composition	unit cell (lab-measured)
NiSi2 (Fm-3m, fluorite)	a = 5.395 Å
Ag	a = 4.07 Å
Ni13P3Sn8 (T4, triclinic Ni13P3Sn8 type)	a = 6.461 Å
K2MgF4 (tetragonal)	a = 3.977 Å, c = 13.16 Å
Pb(OH)2	c = 14.7 Å
CaSnO3 (orthorhombic perovskite, larger orthorhombic cell)	b = 7.882 Å, c = 11.325 Å
SnS (film, S-deficient, Sn:S 1:0.84)	a = 4.317 Å, c = 3.981 Å
Na5Fe3F14 (α, monoclinic, 298 K)	c = 73.06 Å
Ca10(PO4)6F2 (P63/m, fluorapatite)	a = 9.37 Å, c = 6.88 Å
Zn(CN)2 (Pn-3m, Cu2O type)	a = 5.89 Å
Fe4N (γ')	a = 3.789 Å
KFeSi3O8 (Fe-sanidine, monoclinic)	a = 8.689 Å, b = 13.12 Å, c = 7.319 Å